The forbidden gap is 3.6 eV for Li4CdGe2S7, 2.7 eV for Cd3PCl3, 1.95 eV for CdIn2Se2S2 and 2.42 eV for CdS (wurtzite).